Measured properties

| formula | hole mobility [cm²/(V s)], measured |
|---|---|
| Zn3As2 (tetragonal) | 17 |
| Si (1e+16 carriers per cm³, low field, doping density 1e16 cm-3, 300 K) | 430 |